Reported measurements

Si ((100) face, undoped, 20 nm indentation depth, 298 K) by measurement -> nanoindentation hardness 12 GPa
LiMn2O4 (polycrystal, highly (111)-oriented wafer) by measurement -> nanoindentation hardness 6.71 GPa
InP (F-43m, (100) face, zincblende, approximate, 4.2 um radius spherical indenter, 298 K) by measurement -> nanoindentation hardness 5.1 GPa
Al2O3 (film, 1.5 um sputtered film on SS304, about 60 nm depth) by measurement -> nanoindentation hardness 17 GPa
SiO2 (P3221, (01-11) face, α-quartz, cube corner tip, 5000 uN load) by measurement -> nanoindentation hardness 17.4 GPa
Si (film, undoped polycrystalline PECVD film) by measurement -> nanoindentation hardness 14.1 GPa
C (amorphous, film, cathodic arc a-C, 100 nm thick on Si, 0.2 mN load) by measurement -> nanoindentation hardness 24 GPa
Si ((100) face, undoped, 50 nm indentation depth) by measurement -> nanoindentation hardness 12 GPa
Cu (film, 500 nm electroplated, aged 7 days in air, annealed 150 C then 250 C) by measurement -> nanoindentation hardness 1.29 GPa
Si ((111) face, 100 uN load, about 7 nm indentation depth) by measurement -> nanoindentation hardness 11.7 GPa
Si (film, crystalline film) by measurement -> nanoindentation hardness 10.4 GPa
Hg0.76Cd0.24Se (film, (211) face) by measurement -> nanoindentation hardness 0.77 GPa
Cr2N (film, arc ion plated, 25% N2, described as single-phase) by measurement -> nanoindentation hardness 15 GPa
VN (film, fcc, sputtered film) by measurement -> nanoindentation hardness 11 GPa
Cr0.63Mo0.37N (film, magnetron sputtered, before sulfurizing, 298 K) by measurement -> nanoindentation hardness 25.18 GPa
Si (film, undoped polysilicon, polished, 20 nm indentation depth, 298 K) by measurement -> nanoindentation hardness 12 GPa
Si3N4 (amorphous, film, approximate value, 298 K) by measurement -> nanoindentation hardness 21 GPa
(ZrO2)0.97(Y2O3)0.03 (P42/nmc, film, tetragonal, plasma-sprayed coating) by measurement -> nanoindentation hardness 9.2 GPa
SiO2 (film, 1000 nm thick film) by measurement -> nanoindentation hardness 10.7 GPa
Al2O3 (amorphous, film, ALD film on Si substrate) by measurement -> nanoindentation hardness 10.5 GPa
Cr0.32Zr0.16N0.52 (film, sputtered film) by measurement -> nanoindentation hardness 32.1 GPa
SiC (amorphous, film, 0.5 um PLD film on Inconel) by measurement -> nanoindentation hardness 8.65 GPa
TiN (film, DC sputtered, low density 4.79 g/cm3, N/Ti 0.98) by measurement -> nanoindentation hardness 18.3 GPa
Fe0.94Si0.06 (polycrystal, annealed at 800 C, load 300 mN, Si-depleted surface) by measurement -> nanoindentation hardness 2.337 GPa
SiO2 (amorphous, film, low-density e-beam evaporated film, well below bulk silica) by measurement -> nanoindentation hardness 2.87 GPa
Ti ((0001) face, surface hardness, basal plane) by measurement -> nanoindentation hardness 1.6 GPa
ZrO2 (P21/c, film, monoclinic, plasma-sprayed coating) by measurement -> nanoindentation hardness 7.6 GPa
B0.01C0.40H0.59 (amorphous, film, plasma-deposited a-B:C:H on silicon) by measurement -> nanoindentation hardness 0.69 GPa
Si ((111) face, virgin silicon, 100 uN load, about 7 nm indentation depth) by measurement -> nanoindentation hardness 11.7 GPa
CrN (film, cathodic arc deposited single-layer coating) by measurement -> nanoindentation hardness 29 GPa
TiB2 (film, sputtered coating on WC-Co) by measurement -> nanoindentation hardness 38 GPa
ZrN (film, sputtered coating, no substrate bias) by measurement -> nanoindentation hardness 11.32 GPa